Take the band gap of K2Au2SnS4 to be 2.78 eV. For K3Sb (α), E_g = 1.1 eV.